Q: What refractive index has been measured for TbCl3(H2O)6 (at 589.3 nm, monoclinic, least principal value)?
A: 1.572.